Laboratory data

compound	heat of fusion (measured) [kJ/mol]
NH4NO3 (solid)	6.402
P4O10	48.116
SiO2	8.54
BeO	71.13
CaCl2(H2O)6	37.3
NaI (cubic)	23.6
FeCl3(H2O)6 (congruent melting)	50.2
P4 (III)	2.628
Ag	11.95
Al (bulk)	10.7
SbI3 (trigonal)	22.7
Au	12.6
SnBr4 (I)	11.71
SrF2 (cubic)	29.7
Ru	38.59
CuF2	55
HClO4 (solid)	6.93
Ni	17.57
HCl(H2O)2 (solid)	10.5
As2Se3 (P21/c, monoclinic)	40.8
KCN	15
Zr	18.8
AsI3	22.3
Mg	8.5
CaTiO3 (perovskite)	47.61
InAs	73.6
Li2TiO3 (β, 1820 K)	110.2
NH4Al(SO4)2(H2O)12 (congruent melting)	103.4
In	3.27
Cd0.25Mg0.75	6.91
Li (I)	3
H2S	2.5